Researchers measured CsH (Fm-3m, rocksalt) and found that its unit cell is a = 6.39 Å.
When NdNi4In (F-43m, MgCu4Sn type) is measured, the unit cell is a = 7.12 Å.
When Gd3Ni2 (tetragonal) is measured, the unit cell is a = 7.28 Å, c = 8.61 Å.
When WFeSi (P63/mmc, MgZn2 type) is measured, the unit cell is a = 4.74 Å, c = 7.67 Å.
Researchers measured Pb0.91La0.09(Zr0.65Ti0.35)0.9775O3 (film, pseudo-cubic perovskite, pseudo-cubic cell, sol-gel film on Pt-coated Si, minor pyrochlore) and found that its unit cell is a = 4.06 Å.
When Zr0.8Hf0.2SiO4 (I41/amd, zircon) is measured, the unit cell is a = 6.6 Å, c = 5.98 Å.
Researchers measured AlPO4(H2O)2 (variscite) and found that its unit cell is a = 9.82 Å, b = 8.56 Å, c = 9.63 Å.
Researchers measured Cs0.3WO3 (P63/mcm, hexagonal tungsten bronze) and found that its unit cell is a = 7.41 Å, c = 7.61 Å.